Experiments find that CuUO4(H2O)2 (at 589 nm, greatest principal value) has a refractive index of 1.8.